According to lab measurements, Pt (at 546 nm, native platinum, cubic) has a reflectance of 70.4 %.

In the laboratory, MnO2 (at 420 nm, pyrolusite, minimum) shows a reflectance of 19 %.

In the laboratory, NiSe (at 640 nm, mäkinenite, R1, polished section) shows a reflectance of 57.4 %.

According to lab measurements, CuS (P63/mmc, at 486 nm, covellite, in the basal plane) has a reflectance of 11.3 %.